[lab-measured] Sb2Te3 (2.1e+20 carriers per cm³, p-type, along c, 300 K): thermal conductivity = 1.6 W/(m K)
[lab-measured] Ga (293 K): thermal conductivity = 40 W/(m K)
[lab-measured] Zr (P63/mmc, hcp, 298 K): thermal conductivity = 21 W/(m K)
[lab-measured] SiO2 (quartz, in the basal plane, 300 K): thermal conductivity = 6.21 W/(m K)